composition & method & standard entropy [cal/(mol K)] \\
\hline
MgFe2O4 (298 K) & experiment & 28 \\
CaCO3 (Pnma, aragonite, 298.15 K) & experiment & 21 \\